compound & method & diffusion coefficient [cm²/s] \\
\hline
LiMn1.5Ni0.5O4 (spinel, ordered, approximate, for Li, 298 K) & experiment & 5e-10 \\
SiO2 (amorphous, literature values vary by orders of magnitude with concentration and ambient, for B, 1473 K) & experiment & 3.2e-16 \\